What is the gap of CePtSi3? It has none, as it is a metal. Ce3Al11 is a metal, with no gap.